Measured properties

compound, source, refractive index
"AgGaS2 (at 694 nm, along c, 293 K)", lab-measured, 2.47